compound, source, Curie-Weiss temperature [K]
"LaMnO3 (monoclinic, Mn4+-free, vacuum annealed at 1500 °C, fit below structural transition)", measured, 65
KFe(Fe(CN)6)(H2O)1.9 (fit above 77 K), measured, 22